SiC (298 K) | measured | standard entropy 16.3 J/(mol K)
FeS2 (marcasite, 298 K) | measured | standard entropy 53.87 J/(mol K)
UO2.25 (orthorhombic, 298 K) | measured | standard entropy 84 J/(mol K)
Ti (P63/mmc, hcp, critically evaluated, 298.15 K) | measured | standard entropy 30.759 J/(mol K)
Na (298 K) | measured | standard entropy 51.3 J/(mol K)
Ca2Al2FeSi3O12(OH) (epidote, 298 K) | measured | standard entropy 332.8 J/(mol K)
CaAl2 (cubic, 298 K) | measured | standard entropy 85.4 J/(mol K)
MoSe2 (298.15 K) | measured | standard entropy 89.1 J/(mol K)
Bi2Se3 (298.15 K) | measured | standard entropy 243.5 J/(mol K)
Ba (298.15 K) | measured | standard entropy 62.42 J/(mol K)
TeO2 (298 K) | measured | standard entropy 69.88 J/(mol K)
Ag2CdSnS4 (298 K) | measured | standard entropy 294.4 J/(mol K)
PbO (β, yellow, orthorhombic, 298.15 K) | measured | standard entropy 68.7 J/(mol K)
Cu3P (hexagonal, 298 K) | measured | standard entropy 119.2 J/(mol K)
SnO2 (298.15 K) | measured | standard entropy 49.04 J/(mol K)
In(OH)3 (298 K) | measured | standard entropy 105 J/(mol K)
NiFe2O4 (cubic) | measured | standard entropy 132 J/(mol K)
CrB (orthorhombic, 298 K) | measured | standard entropy 29 J/(mol K)
Li (Im-3m, β (bcc, A2), 298.15 K) | measured | standard entropy 29.08 J/(mol K)
P4S3 (orthorhombic, 298 K) | measured | standard entropy 203.3 J/(mol K)
ZnCl2 (298.15 K) | measured | standard entropy 111.54 J/(mol K)
KNO2 (298 K) | measured | standard entropy 152 J/(mol K)
Ca2Si3O8(H2O)2.5 (gyrolite, 298 K) | measured | standard entropy 271.2 J/(mol K)
ZrTe5 (298.15 K) | measured | standard entropy 265.7 J/(mol K)
InCl3 (298 K) | measured | standard entropy 141 J/(mol K)
CaC2 (α, 298 K) | measured | standard entropy 70.32 J/(mol K)
SnO (298 K) | measured | standard entropy 56.52 J/(mol K)
Au (fcc, 298 K) | measured | standard entropy 47.4 J/(mol K)
UO3(H2O) (298 K) | measured | standard entropy 138 J/(mol K)
Sm (α, 298 K) | measured | standard entropy 69.6 J/(mol K)
U (298 K) | measured | standard entropy 50 J/(mol K)
Sn (grey, 298 K) | measured | standard entropy 45 J/(mol K)